Task: give the experimental result for PbGd3Nb6Cl15O6 (shortest, inner Cl, for Nb-Cl).
Answer: bond length 2.5 Å

Q: What bond length has been measured for Na3AsO4(H2O)12 (for As-O)?
A: 1.7 Å.

Task: give the experimental result for Eu6Br(BO3)4 (P63mc, shortest, Eu2-O2, for Eu-O).
Answer: bond length 2.4 Å

Task: give the experimental result for La2O2S2 (Cmce, for La-O).
Answer: bond length 2.4 Å

Q: What bond length has been measured for In5Bi3 (for In-Bi)?
A: 3.2 Å.

Task: give the experimental result for Na2TiSi4O11 (narsarsukite, 4 of 6 bonds, for Ti-O).
Answer: bond length 2 Å

Task: give the experimental result for NiSnZr (F-43m, powder, MgAgAs type, for Ni-Sn).
Answer: bond length 2.6 Å

Q: What bond length has been measured for RbBi2 (Fd-3m, MgCu2 type, for Rb-Bi)?
A: 4 Å.

Q: What bond length has been measured for Sb (for Sb-Sb)?
A: 2.9 Å.

Q: What bond length has been measured for W (cI2, for W-W, 298 K)?
A: 2.7 Å.

Q: What bond length has been measured for NaI (Fm-3m, NaCl structure, half the experimental lattice constant, for Na-I)?
A: 3.2 Å.

Q: What bond length has been measured for Cs (Im-3m, bcc, for Cs-Cs)?
A: 5.2 Å.

Task: give the experimental result for TaS3 (P21/m, monoclinic, Ta III-S(5), cap, for Ta-S).
Answer: bond length 2.6 Å

Q: What bond length has been measured for (NH4)2CuBr4(H2O)2 (tetragonal, for Cu-Br)?
A: 2.5 Å.

Q: What bond length has been measured for Lu3Al5O12 (Al(2) site, for Al-O)?
A: 1.8 Å.

Q: What bond length has been measured for LuNb6Cl18 (mean, inner Cl ligand, for Nb-Cl)?
A: 2.4 Å.

Q: What bond length has been measured for (UO2)3O2(OH)2 (shortest uranyl bond at the [2+5] coordinated U site, for U-O)?
A: 1.7 Å.

Q: What bond length has been measured for LiTbF4 (scheelite, for Li-F)?
A: 1.9 Å.

Task: give the experimental result for B4C (R-3m, rhombohedral, for B-C).
Answer: bond length 1.6 Å

Task: give the experimental result for Fe6Ge6Li (P6/mmm, hexagonal, for Fe-Fe).
Answer: bond length 2.5 Å

Q: What bond length has been measured for CuF2 (monoclinic distorted rutile, two long bonds, for Cu-F)?
A: 2.3 Å.

Q: What bond length has been measured for Ca(AuF6)2 (P-4, powder, for Au-F)?
A: 1.9 Å.

Task: give the experimental result for Co9S8 (Fm-3m, cubic, tetrahedral Co(2) site, for Co-S).
Answer: bond length 2.1 Å

Q: What bond length has been measured for Br (Cmce, A14 type, for Br-Br)?
A: 2.3 Å.